Measured properties

Q: What superconducting temperature has been measured for Bi2Sr2Ca2Cu3O10 (2223)?
A: 105 K.

Task: give the experimental result for V1.83Nb0.13Hf0.75 (Fd-3m, C15 (Laves phase)).
Answer: superconducting temperature 10.4 K